Measured properties

In the laboratory, MoBe12 (mean, 80-2700 F, 300 to 1755 K) shows a linear thermal expansion coefficient of 16.7 10⁻⁶/K.